Researchers measured Nd (P63/mmc, α, as cast, 298 K) and found that its Vickers hardness is 35 kgf/mm². Researchers measured Fe2B (tetragonal) and found that its Vickers hardness is 1450 kgf/mm².